Laboratory data

composition	electron mass (lab-measured) [m_e]
Ge (transverse, 298 K)	0.0815